Experimental results

Researchers measured Ni51.7Mn27.7Ga20.6 (NM martensite, tetragonal cell in cubic parent axes) and found that its unit cell is a = 5.476 Å, c = 6.568 Å.
Researchers measured Sm3NbO7 (pyrochlore, may have defect fluorite structure; pyrochlore-cell setting) and found that its unit cell is a = 10.72 Å.
When Cd(V2O)(PO4)2 is measured, the unit cell is a = 14.308 Å, b = 6.318 Å, c = 7.248 Å.
When UGeS (tetragonal) is measured, the unit cell is a = 3.82 Å.
When La11Hg45 (γ-brass type, cubic) is measured, the unit cell is a = 21.997 Å.
Researchers measured Ni53Mn23.5Ga23.5 (polycrystal, 7M martensite, orthorhombic, melt-spun ribbon annealed 1 h at 973 K, 298 K) and found that its unit cell is a = 6.071 Å, b = 5.785 Å, c = 5.537 Å.
When MoB (I41/amd, MoB type, tetragonal) is measured, the unit cell is a = 3.105 Å.
Researchers measured BeMg3Al8O16 (P63mc, taaffeite) and found that its unit cell is a = 5.687 Å, c = 18.34 Å.
Researchers measured NbAs2 (NbAs2 type) and found that its unit cell is a = 9.357 Å, b = 3.382 Å, c = 7.792 Å.
When ReSi (P213, FeSi type) is measured, the unit cell is a = 4.775 Å.
When Dy3Co11B4 (P6/mmm, Ce3Co11B4 type, 298 K) is measured, the unit cell is a = 5.043 Å.
When Nd2Pb4Se7 (cubic) is measured, the unit cell is a = 8.01 Å.
When InP (cubic) is measured, the unit cell is a = 5.86 Å.
When Ag2.01Tl1.37Pb9.25As19.09Sb0.83S40 (rathite) is measured, the unit cell is a = 8.496 Å, b = 7.969 Å, c = 25.122 Å.
When YbSi2 (P6/mmm, AlB2 type, nominal composition, probably Si-deficient, along c) is measured, the unit cell is c = 4.1 Å.
When NdOs4P12 (Im-3, filled skutterudite) is measured, the unit cell is a = 8.064 Å.
When BaBi3 (tetragonal) is measured, the unit cell is a = 5.188 Å, c = 5.157 Å.
When Fe2N (hcp) is measured, the unit cell is a = 2.765 Å, c = 4.42 Å.
Researchers measured RbNiF3 (Pm-3m, 3C perovskite) and found that its unit cell is a = 4.07 Å.
When Ni5.68SiSe2 (tetragonal) is measured, the unit cell is a = 3.576 Å, c = 18.339 Å.
Researchers measured AgPO3 (monoclinic) and found that its unit cell is a = 11.86 Å, b = 6.06 Å, c = 7.31 Å.
When Ba(N3)2(H2O)1.5 is measured, the unit cell is a = 7.58 Å, b = 5.22 Å, c = 14.56 Å.
When HfP (TiP type, hexagonal) is measured, the unit cell is a = 3.65 Å, c = 12.37 Å.
Researchers measured Th2Au (I4/mcm, CuAl2 type) and found that its unit cell is a = 7.42 Å, c = 5.95 Å.